By experiment, one obtains for Ba4Y2Cu8O16 (248, optimal value, undoped) a superconducting temperature of 81 K.

Measurements on YBa2Cu3O6.6 yield a superconducting temperature of 60 K.

Measurements on Nd1.85Ce0.15CuO4 (polycrystal, n-type, oxygen content nominal, 4-δ) yield a superconducting temperature of 23 K.

By experiment, one obtains for TlBa2CaCu2O7 (film, Tl-1212, onset of broad transition, zero resistance at 70 K) a superconducting temperature of 110 K.

Measurements on YBa2Cu3O7 yield a superconducting temperature of 91.2 K.

By experiment, one obtains for MgB2 (film, two-step process, B precursor film annealed in Mg vapor) a superconducting temperature of 39 K.

Measurements on Th yield a superconducting temperature of 1.38 K.

Measurements on Nb3Si (tetragonal) yield a superconducting temperature of 0.29 K.

Measurements on Sc17.125Zr17.125Nb17.125Ta17.125Rh15.75Pd15.75 (Pm-3m, CsCl type) yield a superconducting temperature of 7 K.

By experiment, one obtains for Bi1.02NbSe2.91 (ZFC-FC merging at 5 Oe, EDX composition) a superconducting temperature of 2.6 K.

Measurements on Ti0.85Nb0.15 (nominal composition) yield a superconducting temperature of 6 K.

By experiment, one obtains for Ir0.287O0.14Ti0.573 (Fd-3m, E9_3) a superconducting temperature of 5.5 K.